Experiment gives ZnIn2Se4 (tetragonal, experimental density) a density of 5.36 g/cm³.
Experiment gives Rh (fcc) a density of 12.45 g/cm³.
Experiment gives Al2O3 (ceramic, 99.5% alumina) a density of 3.94 g/cm³.
Experiments find that BN (P63mc, wurtzite, 300 K) has a density of 3.48 g/cm³.